{"formula": "MgAl2(PO4)2(OH)2 (lazulite, calculated from X-ray cell)", "source": "lab-measured", "density [g/cm³]": 3.105}
{"formula": "CaFe3Si2O8(OH) (ilvaite, specific gravity of mineral)", "source": "lab-measured", "density [g/cm³]": 4.1}
{"formula": "Ba(MnO4)2 (orthorhombic)", "source": "lab-measured", "density [g/cm³]": 3.77}
{"formula": "CsSc(B2P3O11(OH)3) (orthorhombic)", "source": "lab-measured", "density [g/cm³]": 2.773}
{"formula": "Cu (native metal)", "source": "lab-measured", "density [g/cm³]": 8.9}
{"formula": "In2.24(NCN)3 (rhombohedral, calculated from X-ray cell)", "source": "lab-measured", "density [g/cm³]": 4.099}
{"formula": "Ga2S3 (Cc, monoclinic, wurtzite superstructure)", "source": "lab-measured", "density [g/cm³]": 3.77}
{"formula": "Zn2AsO4(OH) (adamite, natural mineral, some Cu and Co; specific gravity)", "source": "lab-measured", "density [g/cm³]": 4.3}
{"formula": "LiCu2BP2O8(OH)2 (monoclinic, X-ray density)", "source": "lab-measured", "density [g/cm³]": 3.528}
{"formula": "Nd3Co0.5SnS7 (hexagonal, calculated from lattice parameters)", "source": "lab-measured", "density [g/cm³]": 5.113}
{"formula": "(NH4)3Fe(CN)6 (291 K)", "source": "lab-measured", "density [g/cm³]": 1.78}
{"formula": "Pu (monoclinic)", "source": "lab-measured", "density [g/cm³]": 19.3}